formula, source, reflectance [%]
"RbAl(SO4)2(H2O)12 (at 22000 nm, alum)", measured, 6.4
"AgSbS2 (miargyrite, white light, natural mineral, mean value)", measured, 33.9
"Ta (at 1500 nm, electron-beam melted, polished, rms roughness 0.19 um, 298 K)", measured, 85.2
"Ti (at 1500 nm, electron-beam melted, polished, rms roughness 0.18 um, 298 K)", measured, 60.5
Fe (at 4000 nm), measured, 90
"MnO2 (at 600 nm, pyrolusite, maximum)", measured, 30
"TiO2 (I41/amd, at 546 nm, anatase, R2, lower-reflectance polarisation)", measured, 19.2
"Be (film, at 435.8 nm, evaporated film, possibly containing oxide or nitride)", measured, 42
InSb (at 826.6 nm), measured, 40.6
"Au (film, at 8000 nm, evaporated)", measured, 98.4
Ir (at 1710 nm), measured, 84.7
"AgPbCu2Bi5S10 (C2/m, at 400 nm, cupropavonite, R2, maximum for polarized light)", measured, 48.2
"Cu5FeS4 (at 1000 nm, bornite, mean over measurements, unpolarised, polished ore)", measured, 36.1
"Bi2Te2S (R-3m, at 640 nm, tetradymite, R2, higher of the two polarised reflectances)", measured, 56.9
"Ag (film, at 600 nm, freshly evaporated)", measured, 98.6
"AgCl (at 23000 nm, residual-ray band)", measured, 9.4